CeFe4Sb12 (Im-3, polycrystal, 5.5e+21 carriers per cm³, filled skutterudite, p-type, 98% dense, Hall, 298 K) was studied experimentally, and its hole mobility equals 1.5 cm²/(V s). PbTe (cubic, 300 K) was studied experimentally, and its hole mobility equals 700 cm²/(V s). As measured, Si (intrinsic, purest form, drift, 300 K) is found to have a hole mobility of 450 cm²/(V s). GaAs (1.9e+16 carriers per cm³, p-type, neutron transmutation doped, compensated, annealed 830 C, Hall, 298 K) was studied experimentally, and its hole mobility equals 337 cm²/(V s).